[measured] TiO2 (I41/amd, powder, anatase, filler pigment): refractive index = 2.55
[measured] Al2O3 (R-3c, at 589.3 nm, corundum): refractive index = 1.76
[measured] CaAl2Si2O8 (anorthite, single value for birefringent crystal): refractive index = 1.585
[measured] Ca(IO3)2(H2O)6 (at 530 nm, along b, 298 K): refractive index = 1.654
[measured] KNbO3 (at 632.8 nm, orthorhombic, along a, 298 K): refractive index = 2.2799
[measured] Mn4Mg(AsO4)2(OH)4(H2O)4 (P21/c, at 589 nm, akrochordite, greatest principal value): refractive index = 1.683
[measured] As2S3 (amorphous, at 630 nm): refractive index = 2.61
[measured] Al (at 619.9 nm): refractive index = 1.367